formula	unit cell (lab-measured)
SiO2 (seifertite)	a = 4.097 Å, b = 5.046 Å, c = 4.495 Å